SnMo6S8 is metallic, so its band gap is 0 eV. Cs2Mo12Se14 has no band gap: it is a metal.